Values from experiment

Researchers measured Mg2SiO4 (Fd-3m, γ, ringwoodite, spinel, 298 K) and found that its shear modulus is 119 GPa. Researchers measured W (isotropic average from single-crystal elastic constants, 80 K) and found that its shear modulus is 163.4 GPa. Researchers measured Cu2O (Cu2O type, Hill average from single-crystal elastic constants, 293 K) and found that its shear modulus is 10.3 GPa. When CaF2 (Fm-3m, fluorite) is measured, the shear modulus is 41.8 GPa. When AgCl0.391Br0.609 (Fm-3m, rock salt, Hill average of single-crystal constants, 298 K) is measured, the shear modulus is 8.43 GPa. Researchers measured SrO (Fm-3m, rock salt, Hill average from single-crystal constants, 298 K) and found that its shear modulus is 59.1 GPa. When TiO2 (rutile, 298 K) is measured, the shear modulus is 113.6 GPa. Researchers measured C (Fd-3m, diamond, 300 K) and found that its shear modulus is 530.6 GPa. Researchers measured W and found that its shear modulus is 170 GPa. Researchers measured Al2O3 (R-3c, polycrystal, α, 298 K) and found that its shear modulus is 163.5 GPa. When BeO (ceramic, dense, grain size 20 um, 298 K) is measured, the shear modulus is 155 GPa. Researchers measured CrSi2 and found that its shear modulus is 147 GPa.